Values from experiment

Task: give the experimental result for ((Na0.5K0.5)(Nb0.93Sb0.07)O3)0.96(BaZrO3)0.02((Bi0.5Ag0.5)ZrO3)0.02 (ceramic, 001-textured, F001 98%).
Answer: ferroelectric Curie temperature 167 °C

Q: What ferroelectric Curie temperature has been measured for BaTiO3 (tetragonal, tetragonal to cubic)?
A: 120 °C.

Task: give the experimental result for Na0.52K0.4375Li0.0425Nb0.9175Sb0.04Ta0.0425O3 (ceramic, perovskite).
Answer: ferroelectric Curie temperature 337 °C

Task: give the experimental result for K0.95Li0.05Ta0.63Nb0.37O3.
Answer: ferroelectric Curie temperature -10.1 °C

Q: What ferroelectric Curie temperature has been measured for K0.49125Na0.49125Bi0.0175Nb0.9825Sc0.0175O3 (ceramic)?
A: 351 °C.

Task: give the experimental result for Ba2AgNb5O15.
Answer: ferroelectric Curie temperature 420 °C

Q: What ferroelectric Curie temperature has been measured for BaTiO3 (approximate, unchanged by up to 3 at% Mn)?
A: 125 °C.

Q: What ferroelectric Curie temperature has been measured for PbMg0.2333Nb0.4667Ti0.3O3?
A: 130 °C.

Task: give the experimental result for Sr0.75Ba0.25Nb2O6.
Answer: ferroelectric Curie temperature 47 °C

Q: What ferroelectric Curie temperature has been measured for K3Li2Nb5O15 (film, epitaxial sputtered film)?
A: 460 °C.

Q: What ferroelectric Curie temperature has been measured for Pb0.70La0.30TiO3 (ceramic)?
A: -8 °C.

Q: What ferroelectric Curie temperature has been measured for BiFeO3 (R3c, rhombohedral perovskite, approximate)?
A: 825 °C.

Q: What ferroelectric Curie temperature has been measured for Bi0.7Ba0.3Fe0.65Ti0.325Zn0.025O3 (ceramic, doped with 1 mol% MnO2)?
A: 529 °C.

Q: What ferroelectric Curie temperature has been measured for Pb0.99Mo0.01Zr0.52Ti0.47O3 (ceramic, sintered in oxygen)?
A: 408 °C.

Q: What ferroelectric Curie temperature has been measured for HfO2 (film, orthorhombic (o-III), Y-doped, content not stated; epitaxial film)?
A: 460 °C.

Task: give the experimental result for Pb0.98La0.02(Zr0.65Ti0.35)0.995O3 (ceramic, temperature of dielectric constant maximum).
Answer: ferroelectric Curie temperature 325 °C

Q: What ferroelectric Curie temperature has been measured for Na0.5Bi2.5Nb2O9 (Cmc21, bismuth layer-structured, orthorhombic A21am)?
A: 770 °C.

Task: give the experimental result for PbTiO3 (film, perovskite, polycrystalline, sputtered on sapphire at 580 °C).
Answer: ferroelectric Curie temperature 490 °C

Q: What ferroelectric Curie temperature has been measured for LiTaO3 (R3c, approximate value)?
A: 620 °C.

Q: What ferroelectric Curie temperature has been measured for PbTiO3?
A: 485 °C.

Task: give the experimental result for K0.95Na0.05Ta0.57Nb0.43O3.
Answer: ferroelectric Curie temperature 30 °C

Q: What ferroelectric Curie temperature has been measured for BaTi0.89Sn0.11O3 (ceramic, rhombohedral-orthorhombic-tetragonal-cubic convergence)?
A: 40 °C.

Q: What ferroelectric Curie temperature has been measured for Pb(Mg0.2367Nb0.4733Ti0.29)O3?
A: 135 °C.

Task: give the experimental result for (Na0.5Bi0.5)0.94Ba0.06TiO3 (ceramic, sintered in O2).
Answer: ferroelectric Curie temperature 258 °C

Q: What ferroelectric Curie temperature has been measured for Pb(Zr0.65Ti0.35)O3 (ceramic)?
A: 341.5 °C.

Task: give the experimental result for PbIn0.095Sc0.2225Nb0.3175Ti0.365O3 (ceramic, textured).
Answer: ferroelectric Curie temperature 270 °C

Task: give the experimental result for Pb(Mg0.2333Nb0.4667Ti0.3)O3.
Answer: ferroelectric Curie temperature 155 °C

Q: What ferroelectric Curie temperature has been measured for PbZr0.54Ti0.46O3 (film, sol-gel film)?
A: 380 °C.

Task: give the experimental result for WO3 (Pc).
Answer: ferroelectric Curie temperature -40 °C

Q: What ferroelectric Curie temperature has been measured for AgNa(NO2)2 (Fdd2, II)?
A: 38 °C.

Task: give the experimental result for Bi4Ti3O12 (Aurivillius, approximate).
Answer: ferroelectric Curie temperature 672 °C

Task: give the experimental result for PbTiO3 (perovskite, tetragonal to cubic).
Answer: ferroelectric Curie temperature 490 °C